Measured properties

[lab-measured] HgSb4S8 (livingstonite, A2/a setting): unit cell = a = 30.57 Å, b = 4.01 Å, c = 21.46 Å
[lab-measured] Fe0.932O (Fm-3m, rock-salt): unit cell = a = 4.29 Å
[lab-measured] TmZn (Pm-3m, CsCl type, 298 K): unit cell = a = 3.52 Å
[lab-measured] YbNi2B2C (I4/mmm, 298 K): unit cell = c = 10.63 Å
[lab-measured] TiS0.3Se1.7 (P-3m1, CdI2 type): unit cell = a = 3.51 Å, c = 5.97 Å
[lab-measured] Zn1.8Al1.47S4 (P63mc, defect wurtzite, approximate composition, 298 K): unit cell = a = 3.76 Å, c = 6.15 Å
[lab-measured] (NH4)2SiF6 (J1_6 type): unit cell = a = 5.77 Å, c = 4.78 Å
[lab-measured] Mn1.03CoGe0.97 (P63/mmc, powder, Ni2In type, 298 K): unit cell = a = 4.09 Å, c = 5.32 Å